{"formula": "Ti (P63/mmc, α, hcp, high-purity iodide titanium, 293 K)", "source": "experimental", "resistivity [μΩ cm]": 45}
{"formula": "Au0.448Pd0.552", "source": "experimental", "resistivity [μΩ cm]": 32}
{"formula": "Lu (polycrystal, residual resistivity subtracted, 200 K)", "source": "experimental", "resistivity [μΩ cm]": 36}
{"formula": "Au0.98Sn0.02 (polycrystal, disordered solid solution)", "source": "experimental", "resistivity [μΩ cm]": 8.2}
{"formula": "TiN", "source": "experimental", "resistivity [μΩ cm]": 22}
{"formula": "Lu (P63/mmc, hcp, 298 K)", "source": "experimental", "resistivity [μΩ cm]": 60}
{"formula": "Al (polycrystal, 99.992% pure, H111 sheet, normal temperature)", "source": "experimental", "resistivity [μΩ cm]": 2.7}
{"formula": "Cu0.575Mn0.425 (373 K)", "source": "experimental", "resistivity [μΩ cm]": 118}
{"formula": "MoSi2 (193 K)", "source": "experimental", "resistivity [μΩ cm]": 19}
{"formula": "W (average value for heating conductor, 1273 K)", "source": "experimental", "resistivity [μΩ cm]": 33}
{"formula": "Sn (I41/amd, tetragonal, in the basal plane, 298 K)", "source": "experimental", "resistivity [μΩ cm]": 9.1}
{"formula": "Fe0.412Ni0.588 (303 K)", "source": "experimental", "resistivity [μΩ cm]": 31}
{"formula": "Bi (473 K)", "source": "experimental", "resistivity [μΩ cm]": 214}
{"formula": "Ag (electrical conductivity, 293 K)", "source": "experimental", "resistivity [μΩ cm]": 1.6}
{"formula": "Na0.296Pb0.704 (β, 323 K)", "source": "experimental", "resistivity [μΩ cm]": 91}
{"formula": "Mg (hexagonal, 298 K)", "source": "experimental", "resistivity [μΩ cm]": 4.5}
{"formula": "Cd (hexagonal, along c, 273 K)", "source": "experimental", "resistivity [μΩ cm]": 7.7}
{"formula": "Hf (ideal, residual resistivity subtracted, 273 K)", "source": "experimental", "resistivity [μΩ cm]": 28}
{"formula": "Na (Im-3m, bcc, 273 K)", "source": "experimental", "resistivity [μΩ cm]": 4.3}
{"formula": "Hf (295 K)", "source": "experimental", "resistivity [μΩ cm]": 33}
{"formula": "MoSi2 (293 K)", "source": "experimental", "resistivity [μΩ cm]": 22}
{"formula": "C24Cs (stage 2 graphite intercalation compound, in the basal plane)", "source": "experimental", "resistivity [μΩ cm]": 8.3}
{"formula": "Cu0.8785Au0.1215 (273 K)", "source": "experimental", "resistivity [μΩ cm]": 7.1}
{"formula": "Ag0.8Pd0.2", "source": "experimental", "resistivity [μΩ cm]": 10}